| composition | refractive index, lab-measured |
|---|---|
| Rb4Ca4(V2O7)3(H2O)17 (at 589 nm, orthorhombic, middle principal value) | 1.68 |
| As40Se60 (amorphous, film, at 632.8 nm, after light exposure, film under 100 nm thick) | 3.31 |
| RbAuCl4 (at 589 nm, greatest principal value) | 1.902 |
| SiO2 (at 4000 nm, α-quartz, along c, 298 K) | 1.473 |
| Ca5(SiO4)2(OH)2 (at 589 nm, calciochondrodite, mean index) | 1.63 |
| AlSb (F-43m, sphalerite) | 3 |
| Na4Ti2(Si4O11)2(H2O)5 (at 589 nm, penkvilksite, middle principal value) | 1.64 |
| SnO2 (P42/mnm, at 589 nm, cassiterite, yellow light, along c) | 2.0934 |
| ZnS (F-43m, at 535 nm, zincblende, natural crystal, corrected for 0.22% FeS impurity) | 2.3983 |
| GaSe (at 694 nm, in the basal plane, 293 K) | 2.98 |
| TiO2 (I41/amd, film, at 500 nm, anatase, epitaxial film) | 2.64 |
| CaSiO3(H2O) (at 589 nm, tobermorite, middle principal value) | 1.571 |
| HgS (at 3390 nm, in the basal plane) | 2.637 |
| KH2PO4 (at 633 nm, along c) | 1.4669 |
| SiC (at 532.1 nm, hexagonal, along c, 298 K) | 2.7167 |
| Ca6MnBe4(SiO4)2(Si2O7)2(OH)2 (Pnma, at 589 nm, harstigite, least principal value) | 1.678 |
| CaWO4 (at 589 nm, tetragonal, 302 K) | 1.9263 |
| Hg(ClO4)2(H2O)6 (at 589 nm, least principal value) | 1.509 |
| SiO2 (at 768 nm, hexagonal, in the basal plane, 291 K) | 1.539 |
| Ta2O5 (film, at 400 nm) | 2.25 |
| CsI (Tl-activated) | 1.75 |
| MgF2 (P42/mnm, at 589 nm, sellaite, relative to air, along c) | 1.3897 |
| Si (at 1000 nm, wavelength approximate) | 3.56 |
| Pb (at 650 nm) | 2.76 |